Task: give the experimental result for Ba2GeSe4(H2O)9 (orthorhombic, calculated from X-ray cell, 203 K).
Answer: density 3.238 g/cm³

Task: give the experimental result for HgS (red).
Answer: density 8.17 g/cm³